As measured, KNO3 (291 K) is found to have a formation enthalpy of -118 kcal/mol.

ZnTe (298 K) was studied experimentally, and its formation enthalpy equals -30 kcal/mol.

As measured, Ca3(PO4)2 (β (low-temperature form), 298 K) is found to have a formation enthalpy of -985 kcal/mol.

As measured, YCl3 (298 K) is found to have a formation enthalpy of -233 kcal/mol.